OsSi (Eg = 0.34 eV) is a narrow-gap material. What is the bandgap of HfOs₂? It has none, as it is a metal. For NdOs₄Sb₁₂, the bandgap is zero. It takes approximately 2.3 eV to lift an electron across the bandgap of Os₂Si₃.